Tm2O3 (298 K) by measurement -> standard entropy 33.4 cal/(mol K)
Nb2O5 (high temp. form, 298 K) by measurement -> standard entropy 32.8 cal/(mol K)
SiO2 (low quartz, 298 K) by measurement -> standard entropy 9.88 cal/(mol K)
PdS (298 K) by measurement -> standard entropy 12 cal/(mol K)
NiTe2 (P-3m1, 298 K) by measurement -> standard entropy 28.76 cal/(mol K)
Fe0.95O (298 K) by measurement -> standard entropy 14.05 cal/(mol K)
FePO4(H2O)2 (strengite, orthorhombic, 298 K) by measurement -> standard entropy 40.93 cal/(mol K)
FeS (iron-rich pyrrhotite, 298 K) by measurement -> standard entropy 14.41 cal/(mol K)
UO3 (298 K) by measurement -> standard entropy 23.57 cal/(mol K)
SiO2 (low-cristobalite, 298 K) by measurement -> standard entropy 10.38 cal/(mol K)
BaF2 (298 K) by measurement -> standard entropy 23.03 cal/(mol K)
C (diamond, 298 K) by measurement -> standard entropy 0.6 cal/(mol K)